- CsH5(AsO4)2: monoclinic angle β (measured) 96.15 °
- Tl2Pt5S6: monoclinic angle β (measured) 97.83 °
- CsCrP2O7: monoclinic angle β (measured) 105 °
- La(NH2)3: monoclinic angle β (measured) 106.5 °